Measured properties

Researchers measured U (β, tetragonal, 973 K) and found that its density is 18.11 g/cm³.

Researchers measured Pd (initial density of shock-compression samples) and found that its density is 11.99 g/cm³.